Measured properties

Task: give the experimental result for NiS (at 1000 nm, millerite, unpolarised, mean over natural ore grains).
Answer: reflectance 63.5 %

Q: What reflectance has been measured for Ag3AuSe2 (at 460 nm, fischesserite)?
A: 33.1 %.

Task: give the experimental result for MnO(OH) (at 540 nm, manganite, maximum).
Answer: reflectance 22 %

Task: give the experimental result for ZnCO3 (at 12000 nm, smithsonite).
Answer: reflectance 5 %

Q: What reflectance has been measured for Tl4Hg3Sb2As8S20 (at 580 nm, vrbaite, R1, lower of two polarised reflectances)?
A: 28 %.